Values from experiment

## BaTiO3 (ferroelectric, to paraelectric phase, bulk material)
Experimental results
transition pressure: 2 GPa

## K2Zn(SO4)2 (438 K)
Experimental results
transition pressure: 0.098 GPa

## NH4F (II, to NH4F III, 323 K)
Experimental results
transition pressure: 1.2 GPa

## HgBr2 (III, to IV, 273 K)
Experimental results
transition pressure: 3.8 GPa

## ZrW2O8 (cubic, to orthorhombic)
Experimental results
transition pressure: 0.21 GPa

## Ca3Al2Si3O12 (garnet (grossular), to orthorhombic perovskite, onset under static compression at high temperature)
Experimental results
transition pressure: 21 GPa

## RuO2 (P42/mnm, rutile, to orthorhombic CaCl2-type structure, second-order ferroelastic)
Experimental results
transition pressure: 12 GPa

## HgSe (F-43m, zincblende, to cinnabar, on pressure increase, 298 K)
Experimental results
transition pressure: 1.2 GPa

## Li (Im-3m, bcc, to fcc (cF4, Cu type), 298 K)
Experimental results
transition pressure: 7.5 GPa

## NH4HSO4 (III, to phase II, 401.6 K)
Experimental results
transition pressure: 0.2 GPa

## Yb (Im-3m, cI2-W, to hP2-Mg type, 298 K)
Experimental results
transition pressure: 26 GPa

## SrO (Fm-3m, NaCl type, to CsCl type)
Experimental results
transition pressure: 36 GPa

## I (bct, I-III, to fcc I-IV)
Experimental results
transition pressure: 55 GPa

## Al2O3 (R-3c, corundum, to Rh2O3(II)-type, laser-heated and quenched)
Experimental results
transition pressure: 103 GPa

## RbBr (Fm-3m, rock-salt, to CsCl structure, approximate)
Experimental results
transition pressure: 0.49 GPa

## O2 (solid, insulator to metal)
Experimental results
transition pressure: 95 GPa

## MgH2 (Pbcn, γ, to orthorhombic δ phase, Pbc2_1; γ coexists with rutile α below)
Experimental results
transition pressure: 9 GPa

## NaZr2(PO4)3 (first transition, to R3 structure)
Experimental results
transition pressure: 5 GPa

## ZnTe (F-43m, zincblende, to intermediate phase ZnTe-II, 298 K)
Experimental results
transition pressure: 9.3 GPa

## Si (Imma, Si-XI, to hexagonal-primitive (Si-V), 298 K)
Experimental results
transition pressure: 16 GPa

## Fe (Im-3m, bcc, to hcp, on loading, 298 K)
Experimental results
transition pressure: 12 GPa

## NaClO3 (IV, to phase III, 408 K)
Experimental results
transition pressure: 3.5 GPa

## HgTe (cinnabar, to NaCl structure)
Experimental results
transition pressure: 8.6 GPa

## CaCO3 (CaCO3-II, to CaCO3-III, 298 K)
Experimental results
transition pressure: 2.2 GPa

## GaN (P63mc, wurtzite, to rocksalt structure, approximate)
Experimental results
transition pressure: 47 GPa

## Sn (I4/mmm, γ-Sn, Sn-III (tI2-Pa), to Sn-IV (oI2, structure uncertain); lower stability limit of new phase, 298 K)
Experimental results
transition pressure: 32 GPa

## Na (to hP4 (printed h4p), 300 K)
Experimental results
transition pressure: 200 GPa

## NaClO3 (IV, to phase III, 443 K)
Experimental results
transition pressure: 4 GPa

## ZnS (F-43m, zincblende, to NaCl structure, 298 K)
Experimental results
transition pressure: 14 GPa

## LiInCr4O8 (I-4m2, powder, HP-1, tetragonal I-4m2, to unidentified HP-2 phase, sluggish, on compression, non-hydrostatic)
Experimental results
transition pressure: 19 GPa

## BAs (F-43m, zincblende, to amorphous, on uploading)
Experimental results
transition pressure: 120 GPa

## TiO2 (P42/mnm, rutile, onset under uniaxial shock (Hugoniot), approximate, to high-pressure phase, possibly fluorite type, along [001])
Experimental results
transition pressure: 34 GPa